Reported measurements

compound	cohesive energy (experimental) [kJ/mol]
V (bcc, heat of atomization at 298 K, 298 K)	515